In the laboratory, BN (ceramic, hexagonal, hot-pressed, parallel to pressing direction, 573 K) shows a linear thermal expansion coefficient of 10.15 10⁻⁶/K.
In the laboratory, Al2O3 (R-3c, sapphire, rod axis 59 degrees from c-axis; relative to length at 293 K, along 59° from c, 293 K) shows a linear thermal expansion coefficient of 5.38 10⁻⁶/K.
In the laboratory, Hg0.7Cd0.3Te (225 K) shows a linear thermal expansion coefficient of 5.3 10⁻⁶/K.
In the laboratory, GaAs (300 K) shows a linear thermal expansion coefficient of 5.75 10⁻⁶/K.
According to lab measurements, (La0.55Sr0.45)0.95Mn0.5Ti0.5O3 (in air, oxygen content 3-δ, 923 to 1223 K) has a linear thermal expansion coefficient of 12.5 10⁻⁶/K.
According to lab measurements, HgBr (along b, 200 K) has a linear thermal expansion coefficient of 42.8 10⁻⁶/K.
According to lab measurements, KCl (473 K) has a linear thermal expansion coefficient of 41.9 10⁻⁶/K.
According to lab measurements, Ti (commercially pure, as cast, 298 K) has a linear thermal expansion coefficient of 8.9 10⁻⁶/K.
According to lab measurements, CrB (293 to 1373 K) has a linear thermal expansion coefficient of 9.5 10⁻⁶/K.
According to lab measurements, UAl4 (293 to 773 K) has a linear thermal expansion coefficient of 16.5 10⁻⁶/K.
In the laboratory, Ni (bulk, 300 K) shows a linear thermal expansion coefficient of 12.7 10⁻⁶/K.
In the laboratory, (Mo0.52Nb0.48)5Si3 (I4/mcm, powder, W5Si3 type, along c, 293 to 773 K) shows a linear thermal expansion coefficient of 12.4 10⁻⁶/K.